Values from experiment

By experiment, one obtains for Cu1.95Se (interdiffusion against Cu1.95Ag0.05Se, for Ag, 471 K) a diffusion coefficient of 1.3e-06 cm²/s.
Measurements on LiFePO4 (for Li, 298 K) yield a diffusion coefficient of 6e-15 cm²/s.
By experiment, one obtains for Y (α, at 90% of melting temperature, for C) a diffusion coefficient of 2e-05 cm²/s.
Measurements on Al (for Al, 773 K) yield a diffusion coefficient of 3.75e-10 cm²/s.
By experiment, one obtains for Pb (for Au, 438 K) a diffusion coefficient of 4.6e-08 cm²/s.
By experiment, one obtains for Cu0.72Zn0.28 (α, intrinsic diffusivity in concentration gradient, for Cu, 1163 K) a diffusion coefficient of 1.2e-08 cm²/s.
Measurements on Al (for Cu, 773 K) yield a diffusion coefficient of 3.3e-10 cm²/s.
By experiment, one obtains for AgCl (impurity diffusion from CuCl, for Cu, 511 K) a diffusion coefficient of 2.4e-07 cm²/s.
Measurements on Si (intrinsic diffusion, close to melting point, for Si) yield a diffusion coefficient of 9e-12 cm²/s.
Measurements on Li0.170WO3 (amorphous, film, chemical diffusion coefficient, evaporated film, for Li) yield a diffusion coefficient of 1.5e-11 cm²/s.
By experiment, one obtains for FeS (self-diffusion, Fe-deficient, S2 pressure 6.586 hPa, for Fe, 1073 K) a diffusion coefficient of 2.8e-07 cm²/s.
By experiment, one obtains for LiNi0.5Mn1.5O4 (powder, spinel, apparent, composite battery electrode, at Mn3+/Mn4+ redox peak (partly delithiated), for Li) a diffusion coefficient of 7e-11 cm²/s.
By experiment, one obtains for Ag (approximate value, for Ag, 773 K) a diffusion coefficient of 1.3e-13 cm²/s.
By experiment, one obtains for Cr2O3 (ceramic, average value, hot-pressed polycrystal, H2S-H2 atmosphere, for S, 1273 K) a diffusion coefficient of 1.5e-10 cm²/s.
Measurements on FeS (self-diffusion, Fe-deficient, S2 pressure 65.861 hPa, for Fe, 1073 K) yield a diffusion coefficient of 5.1e-07 cm²/s.
Measurements on Cr2O3 (lattice diffusion, oxygen activity 1e-5, second crystal of pair, for Cr, 1373 K) yield a diffusion coefficient of 3.7e-18 cm²/s.
By experiment, one obtains for Au0.75Pd0.25 (partial (intrinsic) coefficient in chemical gradient, for Pd, 1313 K) a diffusion coefficient of 4.17e-10 cm²/s.
By experiment, one obtains for Fe (Im-3m, α, dilute solid solution, for C, 1073 K) a diffusion coefficient of 1.6e-06 cm²/s.
Measurements on AgBr (0-0.1 mol% Cd, for Cd, 622 K) yield a diffusion coefficient of 3e-08 cm²/s.
Measurements on SiO2 (amorphous, for Na, 573 K) yield a diffusion coefficient of 2.8e-11 cm²/s.
By experiment, one obtains for Si (nitrogen ambient anneal, dislocated silicon, for C, 1173 K) a diffusion coefficient of 3e-14 cm²/s.
Measurements on Fe0.5Ni0.5 (self-diffusion (tracer) coefficient in homogeneous alloy, for Fe, 1473 K) yield a diffusion coefficient of 2e-10 cm²/s.
By experiment, one obtains for Ba0.5Sr0.5Co0.8Fe0.2O3 (perovskite, tracer diffusion, 0.02 bar O2, oxygen-deficient, for O, 973 K) a diffusion coefficient of 1e-06 cm²/s.
Measurements on GaAs (film, C concentration mid 10^17 to low 10^18 cm-3, for C, 1073 K) yield a diffusion coefficient of 2e-16 cm²/s.
By experiment, one obtains for Ti0.96Mo0.04 (β, partial diffusion coefficient, for Mo, 1523 K) a diffusion coefficient of 3.95e-09 cm²/s.
By experiment, one obtains for U (0.025 at% Mg, for Mg, 673 K) a diffusion coefficient of 1.2e-11 cm²/s.
By experiment, one obtains for Pr1.9NiO4 (chemical diffusion coefficient, oxygen-hyperstoichiometric (4+delta), for O, 773 K) a diffusion coefficient of 0.0005 cm²/s.
Measurements on Al (interdiffusion, 0.84 at.% Zn initially, for Zn, 688 K) yield a diffusion coefficient of 2.5e-10 cm²/s.
Measurements on Ti (alpha, for C, 1055 K) yield a diffusion coefficient of 5e-09 cm²/s.
Measurements on Fe0.3Ni0.7 (self-diffusion (tracer) coefficient in homogeneous alloy, for Fe, 1473 K) yield a diffusion coefficient of 2.5e-10 cm²/s.
Measurements on GaAs (film, MOCVD layer during growth, for Cr, 873 K) yield a diffusion coefficient of 7e-15 cm²/s.
Measurements on Ba2Co9O14 (ceramic, tracer D*, tentative, fitted far from surface only, for O, 1023 K) yield a diffusion coefficient of 6e-12 cm²/s.